Experimental results

Measurements on Mo0.14U0.86 (γ-U) yield a superconducting temperature of 2.02 K.
Measurements on PuRhGa5 yield a superconducting temperature of 9 K.
By experiment, one obtains for YBa2Cu3O7 (ceramic, orthorhombic, zero field; oxygen-deficient O7-x) a superconducting temperature of 79 K.
By experiment, one obtains for Ti2Co a superconducting temperature of 3.44 K.
Measurements on Bi2.1Sr1.9Ca0.9Cu2O8 (onset, as-grown) yield a superconducting temperature of 88 K.
By experiment, one obtains for Bi2Sr2CaCu2O8 (Bi2212, carrier overdoped, oxygen annealed, Pb-free) a superconducting temperature of 79 K.
Measurements on Cu2Mo6Se8 (R-3, Chevrel) yield a superconducting temperature of 5.9 K.
Measurements on Zn (fixed-point device reference value) yield a superconducting temperature of 0.85 K.
By experiment, one obtains for YBa2Cu3O7 (film, zero resistance, plasma MOCVD at 670 C in N2O on LaAlO3) a superconducting temperature of 90 K.
Measurements on NbSe2 (C27, hexagonal) yield a superconducting temperature of 7 K.
Measurements on NbN0.72C0.28 yield a superconducting temperature of 17.9 K.
Measurements on YBa2Cu3O7 (film, zero resistance, oxygen-annealed, c-axis textured) yield a superconducting temperature of 88.5 K.
By experiment, one obtains for Tl2Mo15Se19 (rhombohedral In2Mo15Se19 type) a superconducting temperature of 1.65 K.
By experiment, one obtains for Ga2Ge2U a superconducting temperature of 0.87 K.
Measurements on Ta yield a superconducting temperature of 4.47 K.
Measurements on U0.9669Th0.0331Be13 (approximate, upper of two transitions) yield a superconducting temperature of 0.6 K.